Experiment gives Nb3Sn (Pm-3n, A15, as-grown) a unit cell of a = 5.295 Å.